Laboratory data

In the laboratory, K2Fe2(SO4)3 (P213, langbeinite) shows a unit cell of a = 10.007 Å.
According to lab measurements, GaPO4 (trigonal) has a unit cell of a = 4.87 Å, c = 11.05 Å.
In the laboratory, Mg2Ge (Fm-3m, CaF2 type) shows a unit cell of a = 6.361 Å.
According to lab measurements, U5Ge3 (P63/mcm, hexagonal) has a unit cell of a = 8.58 Å, c = 5.79 Å.
In the laboratory, YBa2Cu3O6.7 (polycrystal, orthorhombic-II) shows a unit cell of a = 3.829 Å, c = 11.72 Å.
According to lab measurements, HfO2 (monoclinic) has a unit cell of a = 5.12 Å, b = 5.18 Å, c = 5.29 Å.
In the laboratory, Ni shows a unit cell of a = 3.523 Å.
According to lab measurements, (NH4)3CrF6 (J2_1 or related type, cubic) has a unit cell of a = 9.03 Å.
According to lab measurements, Li0.52FePO4 (powder, olivine-type, Pmnb setting; Li content inferred from Vegard's law, 298 K) has a unit cell of a = 5.91 Å, b = 10.08 Å, c = 4.75 Å.
In the laboratory, SiCl4 (phase II, 163 K) shows a unit cell of a = 9.608 Å, b = 6.356 Å, c = 9.672 Å.
In the laboratory, Mn4Al11 (δ(Mn-Al), triclinic) shows a unit cell of a = 5.092 Å, b = 8.862 Å, c = 5.047 Å.
According to lab measurements, MnKP3O9 (benitoite type) has a unit cell of a = 6.686 Å, c = 9.958 Å.